{"formula": "Sb (573 K)", "source": "measured", "thermal conductivity [W/(m K)]": 16.7}
{"formula": "UN (1273 K)", "source": "measured", "thermal conductivity [W/(m K)]": 24.5}
{"formula": "S (orthorhombic, solid at melting point, 387 K)", "source": "measured", "thermal conductivity [W/(m K)]": 0.241}
{"formula": "Nd (smoothed by polynomial fit, 200 K)", "source": "measured", "thermal conductivity [W/(m K)]": 16.184}